| composition | cohesive energy [kJ/mol], measured |
|---|---|
| Pd (sublimation enthalpy) | 373 |
| Ra (standard enthalpy of atomization) | 159 |
| Al (ccp, standard enthalpy of atomisation, 298 K) | 330 |
| Al (enthalpy of atomization from standard state, 298 K) | 313.8 |
| Si (diamond, atomization enthalpy at 298 K, 298 K) | 439.7 |
| CoSe | 721 |
| H3BO3 (enthalpy of atomisation at 298.15 K, 298 K) | 3057.5 |
| Li (Im-3m, bcc, sublimation enthalpy at 298 K, 298 K) | 159.3 |
| Cu (enthalpy of atomization at 25 °C, 298 K) | 339 |
| B (atomisation enthalpy at 298 K, 298 K) | 560 |
| B (standard enthalpy of atomisation, 298 K) | 563 |
| NH4Cl (solid, standard enthalpy of atomisation) | 1780 |
| Mo (enthalpy of sublimation at 25 C, 298 K) | 658.7 |
| Po (standard enthalpy of atomization) | 142 |
| Lu (enthalpy of atomization) | 428 |
| Li (enthalpy of formation of gaseous atoms at 298 K, 298 K) | 155 |